The energy gap is 2.62 eV for Li₂MgSnSe₄ and 3.76 eV for Li₂CdSiS₄.